Laboratory data

composition, source, activation energy of diffusion [kcal/mol]
Zn (for Zn), measured, 22
"Cr0.197Ni0.803 (polycrystal, for Ni, 1223 to 1523 K)", measured, 52.6
"Zr (Im-3m, polycrystal, β, lower-energy term of two listed, for Mo, 1173 to 1908 K)", measured, 35.2
"Pd (for H, 473 to 973 K)", measured, 5.62
"Ag0.935Cd0.065 (tracer diffusion in homogeneous alloy; percentages taken as atomic, for Ag, 844 to 1181 K)", measured, 42.6
"Nb (bcc, low-temperature term of two-exponential fit, for Nb)", measured, 95.1
"Fe (polycrystal, α, paramagnetic, for Fe)", measured, 60.5
"Mo0.06U0.94 (γ, interdiffusion, for Mo, 1123 to 1323 K)", measured, 53